Laboratory data

- SiC (ceramic, pressureless sintered, over 95% dense): Vickers hardness (experimental) 2600 kgf/mm²
- BN (cubic, microhardness): Vickers hardness (experimental) 4700 kgf/mm²
- ZrSiO4 (1073 K): Vickers hardness (experimental) 140 kgf/mm²
- Ag2CuPbBi6S13 (C2/m, mummeite, 50 g load): Vickers hardness (experimental) 203 kgf/mm²
- Mo0.973Hf0.027 (186 K): Vickers hardness (experimental) 312 kgf/mm²
- Nb (polycrystal, annealed, commercial purity): Vickers hardness (experimental) 80 kgf/mm²
- Nb0.2Ta0.8 (polycrystal, HV 10, as sintered from hydride powder 2000 °C 10 h, not worked): Vickers hardness (experimental) 90 kgf/mm²
- Cu (film, electrodeposited on Cu, DC 11 A/dm2): Vickers hardness (experimental) 81 kgf/mm²
- Al (approximate value): Vickers hardness (experimental) 25 kgf/mm²
- Mo (Im-3m, bcc, 300 g load): Vickers hardness (experimental) 192 kgf/mm²
- Re (P63/mmc, hexagonal close packed, pure, as cast): Vickers hardness (experimental) 135 kgf/mm²
- WC (typical value): Vickers hardness (experimental) 2500 kgf/mm²
- Cu: Vickers hardness (experimental) 40 kgf/mm²
- Cr2O3 (film, wear-resistant coating): Vickers hardness (experimental) 2400 kgf/mm²
- Ti: Vickers hardness (experimental) 120 kgf/mm²
- Cr23C6: Vickers hardness (experimental) 1060 kgf/mm²